Experimental results

- La0.94Ca0.06MnO3 (canted): magnetic order (measured) antiferromagnetic
- NiO (rocksalt): magnetic order (measured) antiferromagnetic
- Sr2IrO4 (I41/acd, K2NiF4-related, canted, zero field, 10 K): magnetic order (measured) antiferromagnetic
- Ag3Co2SbO6 (delafossite type): magnetic order (measured) antiferromagnetic
- NpP (NaCl type, 3+3- structure): magnetic order (measured) antiferromagnetic
- LaFeAsO (stripe (pi,0) order of Fe moments): magnetic order (measured) antiferromagnetic
- Ni2MnGa0.84Al0.16 (Fm-3m, L2_1, annealed at 673 K for 1 day; martensitic transformation at 100-200 K): magnetic order (measured) ferromagnetic
- MnF3 (C2/c, monoclinic): magnetic order (measured) antiferromagnetic
- Mn5Ge3 (P63/mcm, hexagonal Mn5Si3 (D8_8) type, possibly ferrimagnetic): magnetic order (measured) ferromagnetic
- Ho (P63/mmc, hcp, conical, net moment along c): magnetic order (measured) ferromagnetic
- CaFeO3 (GdFeO3 type, helical spin structure): magnetic order (measured) antiferromagnetic
- Pd0.95Ni0.05 (polycrystal, nominal composition): magnetic order (measured) ferromagnetic
- Tb0.75Y0.25Co3B2 (canted): magnetic order (measured) ferrimagnetic
- LiTbF4 (dipolar-coupled Ising system): magnetic order (measured) ferromagnetic
- BaFe2As2 (spin-density wave): magnetic order (measured) antiferromagnetic
- NiS (P63/mmc, NiAs type, low-temperature phase): magnetic order (measured) antiferromagnetic
- Fe2O3 (R-3c, haematite, below -10 C; weakly ferromagnetic (canted) above): magnetic order (measured) antiferromagnetic
- FeAs (Pnma, helical spin structure): magnetic order (measured) antiferromagnetic
- Ga0.948Mn0.052As (film): magnetic order (measured) ferromagnetic
- TmNi2B2C (coexisting with superconductivity): magnetic order (measured) antiferromagnetic
- LaMnOSb: magnetic order (measured) antiferromagnetic
- GdCu2Si2: magnetic order (measured) antiferromagnetic
- Gd5Si4 (Pnma, orthorhombic Gd5Si4 type): magnetic order (measured) ferromagnetic
- LiMn1.5Fe0.5O4 (Fd-3m, polycrystal, spinel): magnetic order (measured) antiferromagnetic
- Ho(Rh0.3Ir0.7)4B4: magnetic order (measured) antiferromagnetic
- HoRh2Si2 (I4/mmm, ThCr2Si2 type, k = (0,0,1), moments tilted 28 deg from c at low temperature): magnetic order (measured) antiferromagnetic
- CoCl2 (hexagonal layer): magnetic order (measured) antiferromagnetic
- GdAg0.5In0.5: magnetic order (measured) ferromagnetic
- Ni0.704Cu0.296 (4.2 K): magnetic order (measured) ferromagnetic
- MnCO3 (easy-plane anisotropy): magnetic order (measured) antiferromagnetic
- MnPS3 (C2/m, Neel-type): magnetic order (measured) antiferromagnetic
- Ba2Mn2Fe28O46 (X-type hexaferrite): magnetic order (measured) ferrimagnetic